Reported measurements

compound, source, transverse speed of sound [m/s]
"(SnS)1.2(TiS2)2 (polycrystal, textured, slower mode, governed by interlayer bonding, in the basal plane)", measured, 1578
CdS (along a), measured, 1800
"BN (F-43m, zincblende, orientational average)", measured, 10780
"W (isotropic, derived from tabulated elastic moduli)", measured, 2963
"LiNbO3 (slow shear mode, along a, 298 K)", measured, 3947
Er, measured, 1810
"Na2CoGeO4 (orthorhombic, along [100])", measured, 3250
"Ge (polarised along [001], along [110], 298 K)", measured, 3550
ZnO (along a), measured, 2700
"NaCN (Fm-3m, cubic, NaCl type (NaCN I), along [111], 353 K)", measured, 1659
"O2 (polycrystal, γ, 48 K)", measured, 431
"Al (polycrystal, isotropic, unbounded solid, 293 K)", measured, 3040
"KAlSi3O8 (orthoclase, average over directions)", measured, 3300
"Al (polarised along [1-10], along [110])", measured, 2935
"Zn4Si2O7(OH)2(H2O) (hemimorphite, single observed shear mode, near a-c plane; along = direction cosines, along [0.409,-0.016,-0.912], 298 K)", measured, 3159
"Zn4Si2O7(OH)2(H2O) (hemimorphite, single observed shear mode, near a-b plane; along = direction cosines, along [-0.951,-0.306,0.034], 298 K)", measured, 2549
"LiNa5Mo9O30 (polarised along a, along b)", measured, 1283
"(BiS)1.2(TiS2)2 (polycrystal, textured, slower mode, governed by interlayer bonding, in the basal plane)", measured, 1350